{"formula": "NH4H2PO4 (I-42d, paraelectric, KH2PO4 type, 298 K)", "source": "experimental", "unit cell": "a = 7.5 Å"}
{"formula": "UIr2 (Fd-3m, MgCu2 type (C15), 293 K)", "source": "experimental", "unit cell": "a = 7.509 Å"}
{"formula": "K2CdFe(NO2)6", "source": "experimental", "unit cell": "a = 10.15 Å"}
{"formula": "Tl2Ba2CuO6 (tetragonal)", "source": "experimental", "unit cell": "a = 3.87 Å, c = 23.24 Å"}